Laboratory data

## LiH2PO3 (at 530 nm, greatest principal value)
Experimental results
refractive index: 1.59

## Mn3(OH)2(B(OH)4)(PO4) (Pnma, at 589 nm, seamanite, greatest principal value)
Experimental results
refractive index: 1.665

## K2Mg(SO4)2(H2O)4 (at 589 nm, leonite, rounded)
Experimental results
refractive index: 1.5

## KGd(SO4)2(H2O) (P21/c, at 591 nm, greatest principal value, 298 K)
Experimental results
refractive index: 1.598

## Na0.6K0.4Cl (at 589 nm)
Experimental results
refractive index: 1.519

## NaAl3(PO4)2(OH)4 (P21/c, at 589 nm, brazilianite, Palermo sample, middle principal value)
Experimental results
refractive index: 1.609

## BaF2 (at 10600 nm)
Experimental results
refractive index: 1.3928

## CaB2O4(H2O)3 (at 589 nm, nifontovite, greatest principal value)
Experimental results
refractive index: 1.584

## MgAl2O4 (Fd-3m, at 589 nm, spinel, pure spinel, isotropic)
Experimental results
refractive index: 1.715

## KNbO3 (at 633 nm, along c)
Experimental results
refractive index: 2.17

## SiO2 (amorphous, film, at 632.8 nm, CVD from SiH4 + O2 at 450 C, contains H, less dense)
Experimental results
refractive index: 1.44

## NH4HCO3 (at 589 nm, orthorhombic, greatest principal value)
Experimental results
refractive index: 1.5545

## FeOHSO4(H2O)7 (at 589 nm, greatest principal value)
Experimental results
refractive index: 1.628

## VOSO4(H2O)5 (at 589 nm, greatest principal value)
Experimental results
refractive index: 1.574

## Na2Sn(OH)6 (at 589 nm, along c)
Experimental results
refractive index: 1.582

## Mg2Si5Al4O18 (Cccm, at 589 nm, cordierite, least principal value)
Experimental results
refractive index: 1.54

## KAlSi2O6 (at 589 nm, leucite, birefringent, single value)
Experimental results
refractive index: 1.51

## Au (film, at 1000 nm, evaporated, annealed at 400 C, 293 K)
Experimental results
refractive index: 0.224

## H2O (at 589 nm, hexagonal ice, lower of the two principal indices)
Experimental results
refractive index: 1.309

## Fe2(SO4)3(H2O)6 (at 589 nm, lausenite, single tabulated value)
Experimental results
refractive index: 1.628

## GaP (F-43m, at 550 nm, zincblende, approximate, near band-gap wavelength)
Experimental results
refractive index: 3.4

## SiO2 (amorphous, at 5000 nm, fused quartz)
Experimental results
refractive index: 1.34

## GaAs (at 10600 nm, cubic, point group -43m)
Experimental results
refractive index: 3.3

## InN (near the band-gap wavelength)
Experimental results
refractive index: 3.12

## Sb (at 656 nm)
Experimental results
refractive index: 2.965

## Ca2Mg5Si8O22(OH)2 (at 589 nm, tremolite, single value)
Experimental results
refractive index: 1.61

## Ca2SiO4 (at 589 nm, β (larnite), least principal value)
Experimental results
refractive index: 1.707

## KNbO3 (at 430 nm, orthorhombic, least principal value, 295 K)
Experimental results
refractive index: 2.2771

## BaAl2(SiO4)2 (at 589 nm, least principal value)
Experimental results
refractive index: 1.587

## SiO2 (at 718.9 nm, quartz, absolute index (relative to vacuum), in the basal plane, 296 K)
Experimental results
refractive index: 1.5405

## RbH2PO4 (at 435.8 nm, in the basal plane, 298 K)
Experimental results
refractive index: 1.5165

## Mn (at 520.9 nm)
Experimental results
refractive index: 2.32